Reported measurements

ZrB2 (ceramic, approximate, high-pressure hot-pressed, 298 K) | measured | microindentation hardness 2100 kgf/mm²
TaN (P6/mmm, B35 type, 50 g load) | measured | microindentation hardness 1060 kgf/mm²
MoSi2 (100 g load) | measured | microindentation hardness 1300 kgf/mm²
Pd0.832Ni0.168 (film, electrodeposited from aminochloride bath, 100 g load) | measured | microindentation hardness 248 kgf/mm²
TaN | measured | microindentation hardness 1060 kgf/mm²
ZrBe13 (cubic) | measured | microindentation hardness 1000 kgf/mm²
TaC | measured | microindentation hardness 2500 kgf/mm²
LaSi2 (load 30-80 g) | measured | microindentation hardness 476 kgf/mm²
Nb3B4 (30 g load) | measured | microindentation hardness 2290 kgf/mm²
HoB4 | measured | microindentation hardness 1684 kgf/mm²
MoB2 (P6/mmm, AlB2 type) | measured | microindentation hardness 1200 kgf/mm²
TaSi2 (hexagonal) | measured | microindentation hardness 1200 kgf/mm²
Ti5Si3 (P63/mcm, Mn5Si3 type, 100 g load) | measured | microindentation hardness 986 kgf/mm²
FeSb2S4 (berthierite, natural mineral, mean value) | measured | microindentation hardness 171 kgf/mm²
Bi0.212Sb0.788 (polycrystal, solid-solution grain in air-cooled alloy, composition from hardness calibration curve, 298 K) | measured | microindentation hardness 87.5 kgf/mm²
ZnSiP2 (I-42d, chalcopyrite) | measured | microindentation hardness 1100 kgf/mm²